Researchers measured AuAgTe4 (sylvanite, two shortest of six distances, for Au-Te) and found that its bond length is 2.7 Å.

When IrSn2 (Fm-3m, fluorite, for Ir-Sn) is measured, the bond length is 2.7 Å.

When CaFe2P2 (I4/mmm, ThCr2Si2 type, for Ca-P) is measured, the bond length is 3 Å.

Researchers measured Ru (shorter of two first-shell distances, 6 neighbours, for Ru-Ru) and found that its bond length is 2.6 Å.